Experimental results

## CaAl2Si2O8
Experimental results
melting point: 1550 °C

## CrF5 (orthorhombic)
Experimental results
melting point: 34 °C

## BaBr2
Experimental results
melting point: 847 °C

## LiAlO2
Experimental results
melting point: 1700 °C

## Mg (P63/mmc, hcp)
Experimental results
melting point: 649 °C

## Na2MgCl4 (incongruent)
Experimental results
melting point: 466 °C

## TlMg2Cl5
Experimental results
melting point: 499 °C

## F2 (solid, triple point)
Experimental results
melting point: -220 °C

## CeBr3
Experimental results
melting point: 722 °C

## CuCl
Experimental results
melting point: 425 °C

## Zn0.08Ga0.92As0.92Se0.08 (congruent, azeotropic composition of ZnSe-GaAs)
Experimental results
melting point: 1230 °C

## FeS
Experimental results
melting point: 1200 °C

## YbCl2 (SrI2 type)
Experimental results
melting point: 721 °C

## TiSi2 (Fddd, C54)
Experimental results
melting point: 1500 °C

## HfO2 (approximate)
Experimental results
melting point: 2780 °C

## WB4 (hexagonal)
Experimental results
melting point: 2020 °C

## Zn(NO3)2(H2O)6 (tetragonal)
Experimental results
melting point: 36 °C

## Al6Si2O13 (mullite, incongruent)
Experimental results
melting point: 1890 °C

## I2
Experimental results
melting point: 115 °C

## Nb2C (hcp (L'3))
Experimental results
melting point: 3100 °C

## InP (under dissociation pressure, 15-60 atm)
Experimental results
melting point: 1060 °C

## H2O (ice, fixed point defining the temperature scale)
Experimental results
melting point: 0 °C

## UN (under 2.5 atm nitrogen)
Experimental results
melting point: 2850 °C

## Cu2HgSnS4 (tetragonal)
Experimental results
melting point: 845 °C

## BiF5
Experimental results
melting point: 154 °C

## Zr0.4Hf0.6C
Experimental results
melting point: 3570 °C

## KAg4I5 (polycrystal, incongruent)
Experimental results
melting point: 253 °C

## Cu (oxygen-free, 99.95% Cu)
Experimental results
melting point: 1080 °C

## BeO (bromellite)
Experimental results
melting point: 2570 °C

## K2SiO3
Experimental results
melting point: 960 °C

## Cu2Te (P6/mmm, hexagonal)
Experimental results
melting point: 1120 °C

## KHSO4 (orthorhombic)
Experimental results
melting point: 214 °C